{"formula": "Cu (approximate value, 298 K)", "source": "experimental", "electron mean free path [nm]": 40}
{"formula": "K (film, 90 K)", "source": "experimental", "electron mean free path [nm]": 122}